By experiment, one obtains for LiNbO3 a piezoelectric coefficient e16 of -2.264 C/m². Measurements on LiNbO3 (Z-cut, standard crystal axes) yield a piezoelectric coefficient e16 of -2.53 C/m².